Laboratory data

CaFeSi2O6 (C2/c, hedenbergite, mean over eight M2-O distances, synthetic, for Ca-O) | lab-measured | bond length 2.51 Å
Mg2NF (L-Mg2NF (lower-pressure form), shorter Mg-F contacts; third F at 2.8 A, for Mg-F) | lab-measured | bond length 2.1 Å
UAs (Fm-3m, NaCl type, for U-As) | lab-measured | bond length 2.88 Å
Li (bcc, for Li-Li, 298 K) | lab-measured | bond length 3.03 Å
Fe3Al2B2 (P2/m, shorter of two B-B distances, for B-B) | lab-measured | bond length 1.772 Å
GdOBr (P4/nmm, PbFCl type, for Gd-O) | lab-measured | bond length 2.341 Å
Sc (for Sc-Sc, 298 K) | lab-measured | bond length 3.25 Å
Mg3Si4O10(OH)2 (talc, mean octahedral distance, for Mg-O) | lab-measured | bond length 2.07 Å
Zn2Fe(PO4)2(H2O)4 (phosphophyllite, mean over PO4 tetrahedra, for P-O) | lab-measured | bond length 1.534 Å
Bi1.2Pb0.8Sr2Y0.6Ca0.4Cu2O8 (Pnna, 2212-type, modulation-free, shortest, to O1, for Cu-O) | lab-measured | bond length 1.83 Å
GeO2 (amorphous, for Ge-O, 80 K) | lab-measured | bond length 1.732 Å
GeTe (amorphous, average first-neighbour distance, pair not resolved) | lab-measured | bond length 2.7 Å